Reported measurements

compound, source, extinction coefficient
"FeSi2 (film, at 12398 nm, defect CsCl, metallic phase, epitaxial on Si)", experimental, 8.156
"Pt (film, at 4649 nm)", experimental, 15.499
Rh (at 488 nm), experimental, 4.6
TiN0.6C0.4 (at 400 nm), experimental, 1.58
"Ir3Si5 (film, at 193.7 nm, polycrystalline film)", experimental, 2.059
"Nb (at 1500 nm, crystalline bulk)", experimental, 7.12
TiO2 (at 10600 nm), experimental, 0.063
Ta (at 632.8 nm), experimental, 2.09